Laboratory data

formula & method & bulk modulus [GPa] \\
\hline
YAlO3 (Pnma, GdFeO3-type perovskite, isothermal, from high-pressure compression) & experiment & 192 \\
Ca3Al2(SiO4)3 (Ia-3d, grossular garnet, isothermal, from adiabatic modulus, 1300 K) & experiment & 146 \\
Rb3C60 (cubic, from a modified equation of state, 300 K) & experiment & 20 \\
Pd77.5Ni6Si16.5 (amorphous) & experiment & 170 \\
Ti3SiC2 (MAX 312) & experiment & 206 \\
CaFeSi2O6 (hedenbergite, adiabatic, 298 K) & experiment & 120 \\
Al2O3 (trigonal, Reuss value from single-crystal elastic constants, 900 K) & experiment & 242 \\